Measured properties

Experiment gives Ge (Fd-3m, diamond, mean value, 99.9% purity, 723 to 1113 K) a linear thermal expansion coefficient of 7.5 10⁻⁶/K.

Experiments find that Bi2O3 (α, mean over a temperature range, 298 to 1003 K) has a linear thermal expansion coefficient of 14 10⁻⁶/K.

Experiment gives La2Se3 (300 to 800 K) a linear thermal expansion coefficient of 11.9 10⁻⁶/K.

Experiments find that InAs (300 K) has a linear thermal expansion coefficient of 4.5 10⁻⁶/K.

Experiment gives Si a linear thermal expansion coefficient of 2.35 10⁻⁶/K.

Experiments find that ThSiO4 (β, monoclinic, along c, 298 K) has a linear thermal expansion coefficient of 3.4 10⁻⁶/K.

Experiments find that BN (h-BN, along c, 298 K) has a linear thermal expansion coefficient of 40.5 10⁻⁶/K.

Experiment gives Al2O3 (alundum) a linear thermal expansion coefficient of 8.7 10⁻⁶/K.

Experiments find that YBa2Cu3O7 (oxygen content 7-δ, along b, 298 to 873 K) has a linear thermal expansion coefficient of 11 10⁻⁶/K.

Experiments find that SiO2 (amorphous, electrically fused quartz (Type I), 373 to 573 K) has a linear thermal expansion coefficient of 0.58 10⁻⁶/K.

Experiments find that P (yellow) has a linear thermal expansion coefficient of 124 10⁻⁶/K.

Experiment gives Ag (500 K) a linear thermal expansion coefficient of 20.6 10⁻⁶/K.

Experiment gives CaF2 (fluorite) a linear thermal expansion coefficient of 18.9 10⁻⁶/K.

Experiments find that Ta (400 K) has a linear thermal expansion coefficient of 6.6 10⁻⁶/K.

Experiment gives Cu0.9726Sn0.0274 (polycrystal, 5 wt% Sn, 293 to 573 K) a linear thermal expansion coefficient of 17.8 10⁻⁶/K.

Experiments find that Mg (in the basal plane, 293 K) has a linear thermal expansion coefficient of 27.1 10⁻⁶/K.